Measured properties

compound	Néel temperature (lab-measured) [K]
NiCl2 (R-3m, CdCl2 type)	52
RbMnCl3 (P63/mmc, hexagonal, hexagonal BaTiO3 type)	95